## Ga2Pb2Si2O9
Measured results
unit cell: a = 6.95 Å, b = 10.9 Å, c = 9.91 Å